Measured properties

In the laboratory, (Gd0.15Co0.85)0.85Mo0.15 (amorphous) shows a Curie temperature of 390 K.
In the laboratory, Pr0.63Sr0.37MnO3 shows a Curie temperature of 300 K.
According to lab measurements, Y3Fe5O12 (powder) has a Curie temperature of 570 K.
According to lab measurements, Gd (approximate) has a Curie temperature of 293 K.
According to lab measurements, MnFe2O4 has a Curie temperature of 575 K.
According to lab measurements, Y3In0.5Fe4.5O12 has a Curie temperature of 444 K.
In the laboratory, CrAlGe (Fddd, polycrystal, TiSi2 type) shows a Curie temperature of 80 K.
In the laboratory, BaFe12O19 (ferrimagnetic) shows a Curie temperature of 725 K.
In the laboratory, Mg1.6Fe1.1Sb0.3O4 shows a Curie temperature of 370 K.
In the laboratory, Pr2Co15Fe2 shows a Curie temperature of 1180 K.
In the laboratory, Nd3Co11B4 (P6/mmm) shows a Curie temperature of 380 K.
According to lab measurements, TmAl2 (approximate) has a Curie temperature of 4 K.
According to lab measurements, PrSi2 has a Curie temperature of 10 K.
According to lab measurements, Ga0.937Mn0.063N (P63mc, film, wurtzite, approximate) has a Curie temperature of 8 K.
According to lab measurements, MnP (Pnma, ferromagnetic only between 47 K and Tc) has a Curie temperature of 291 K.
In the laboratory, Fe2Y shows a Curie temperature of 533 K.